Measured properties

Researchers measured Cr (bcc) and found that its Néel temperature is 311.5 K. Researchers measured Fe2As and found that its Néel temperature is 353 K. When TbCrO3 (Pnma, Tb sublattice) is measured, the Néel temperature is 4 K. When CuCl0.67Br0.33LaNb2O7 is measured, the Néel temperature is 17 K.